Laboratory data

compound & method & Curie temperature [K] \\
\hline
La0.7Sr0.3MnO3 (film, approximate; 35 nm epitaxial film, slightly strained on SrTiO3(001) or LSAT(001)) & experiment & 340 \\